Measured properties

| formula | static permittivity, experimental |
|---|---|
| LiF (298 K) | 9.3 |